Reported measurements

composition	refractive index (experimental)
(NH4)2ZnCl4 (at 589 nm, least principal value)	1.585
AlAs (at 570 nm)	3.2
BiVO4 (at 589 nm, pucherite, middle principal value)	2.5
Sr5(PO4)3Cl (at 589 nm, hexagonal, along c)	1.655
CaCO3 (powder, at 589 nm, average index)	1.57
Mg2P2O7 (at 589 nm, monoclinic, middle principal value)	1.604
CdI2 (at 589 nm, least principal value)	2.17
Na3AlF6 (at 589 nm, cryolite, α, middle principal value)	1.3389